Experimental results

compound	Knoop hardness (experimental) [kgf/mm²]
InAs (25 g load, orientation-dependent)	380
VC	2700
Al2O3 (corundum, impure natural mineral)	2000
SiO2 (P3121, quartz)	710
AlN (ceramic)	1200
VC (Fm-3m, NaCl type, 100 g load)	2080
MnS ((011) face, α, along = long axis of indent, along [112], 293 K)	140